ZnS (F-43m, sphalerite, approximate specific gravity) | experimental | density 4 g/cm³
Sn (β, 298 K) | experimental | density 7.285 g/cm³
BaB6 (cubic) | experimental | density 4.35 g/cm³
Gd2(SO4)3(H2O)8 (X-ray density) | experimental | density 3.03 g/cm³